Experimental results

In the laboratory, CdSb shows a heat of fusion of 31.38 kJ/mol.
According to lab measurements, CoSi has a heat of fusion of 67 kJ/mol.